Reported measurements

When Y2O3 is measured, the melting point is 2435 °C.